- Cu3KS2 (CsAg3S2 type): unit cell (lab-measured) a = 14.773 Å, b = 3.946 Å, c = 8.182 Å